Experimental results

As measured, Pb (polycrystal, bulk coarse-grained sample, diffraction) is found to have a Debye temperature of 84 K.

As measured, Ar (solid, from low-temperature T^3 heat capacity, calorimetric) is found to have a Debye temperature of 92 K.

As measured, Al (Fm-3m, α, A1) is found to have a Debye temperature of 420 K.

As measured, SiI4 (from recoilless fraction, molecular-crystal model) is found to have a Debye temperature of 70 K.